Values from experiment

Task: give the experimental result for Be.
Answer: Young's modulus 275 GPa

Q: What Young's modulus has been measured for ThO2 (ceramic, 1273 K)?
A: 221 GPa.

Task: give the experimental result for Gd (P63/mmc, hcp, 293 K).
Answer: Young's modulus 56 GPa

Q: What Young's modulus has been measured for Cu0.726Zn0.274 (polycrystal, maximum over directions in textured polycrystal, 298 K)?
A: 127 GPa.

Q: What Young's modulus has been measured for Al (approximate, depends on sample preparation)?
A: 70 GPa.

Q: What Young's modulus has been measured for Rh (298 K)?
A: 372 GPa.

Task: give the experimental result for B4C (ceramic, typical polycrystalline ceramic, density 2.52 g/cm3).
Answer: Young's modulus 448 GPa

Q: What Young's modulus has been measured for CaF2 (polycrystal, Irtran 3, hot-pressed, 298 K)?
A: 98 GPa.